Reported measurements

When CsI (Na-doped scintillator, emission peak 420 nm) is measured, the refractive index is 1.84.

Researchers measured Sr0.75Ba0.25Nb2O6 (at 630 nm, in the basal plane) and found that its refractive index is 2.31.

Researchers measured SiO2 (α, n_infinity, electronic long-wavelength limit, along c) and found that its refractive index is 1.544.

Researchers measured ZnAs2O4 (at 589 nm, leiteite, least principal value) and found that its refractive index is 1.87.

When CaAl2Si2O8 (at 589 nm, anorthite, average index) is measured, the refractive index is 1.59.

Researchers measured NaAlSi3O8 (at 589 nm, albite (cleavelandite), greatest principal value) and found that its refractive index is 1.536.

When SiO2 (at 589 nm, high (β) quartz, mean refractive index, high-temperature polymorph) is measured, the refractive index is 1.54.

Researchers measured SbTaO4 (Pna21, at 589 nm, stibiotantalite, natural mineral, least principal value) and found that its refractive index is 2.374.

When SrSO4 (at 589 nm, least principal value, 298 K) is measured, the refractive index is 1.622.

Researchers measured Ca1.7Na0.3Al1.7Si1.3O7 (at 589 nm, in the basal plane) and found that its refractive index is 1.644.

When CdTe (at 1400 nm) is measured, the refractive index is 2.75.

When K2(UO2)6O4(OH)6(H2O)8 (at 589 nm, compreignacite, single value given for orthorhombic crystal) is measured, the refractive index is 1.798.

When NaNO3 (at 589.3 nm, trigonal, in the basal plane) is measured, the refractive index is 1.584.

When Sm2(SO4)3(H2O)8 (C2/c, at 589 nm, monoclinic, least principal value) is measured, the refractive index is 1.5427.

When MgAl2O4 (Fd-3m, at 486.1 nm, spinel) is measured, the refractive index is 1.736.

Researchers measured MgAl2O4 (Fd-3m, at 589 nm, spinel, natural gemstone, typical value) and found that its refractive index is 1.718.

When KMg3AlSi3O10(OH)2 (at 589 nm, phlogopite, natural crystal, near-ideal composition, greatest principal value) is measured, the refractive index is 1.565.

Researchers measured TiO2 (powder, rutile, pigment) and found that its refractive index is 2.76.

When SiO2 (at 1000 nm, quartz, in the basal plane) is measured, the refractive index is 1.53.

When Cu3(MoO4)2(OH)2 (at 589 nm, lindgrenite, greatest principal value) is measured, the refractive index is 2.02.

When Fe2(SO4)3(H2O)7 (P21/c, at 589 nm, kornelite, least principal value) is measured, the refractive index is 1.567.

Researchers measured As2O3 (at 589 nm, 3-coordinated As) and found that its refractive index is 1.755.

Researchers measured NaCaB5O9(H2O)5 (P21/c, at 589 nm, probertite, middle principal value) and found that its refractive index is 1.524.

When BaTiO3 (perovskite, tetragonal 4mm, in the basal plane) is measured, the refractive index is 2.484.

When GaN (P63mc, at 1240 nm, wurtzite) is measured, the refractive index is 2.3.

When Na (at 580 nm) is measured, the refractive index is 0.044.

When LiKSO4 (at 546 nm, in the basal plane) is measured, the refractive index is 1.474.

When KH2PO4 (n0) is measured, the refractive index is 1.51.

Researchers measured KBr and found that its refractive index is 1.52.

Researchers measured MnSiO3 (at 589 nm, rhodonite, natural mineral, Honshu, may contain Ca, middle principal value) and found that its refractive index is 1.731.

When KI (at 546.1 nm, 296 K) is measured, the refractive index is 1.6715.

When BaSi2O5 (at 589 nm, β-sanbornite, least principal value) is measured, the refractive index is 1.591.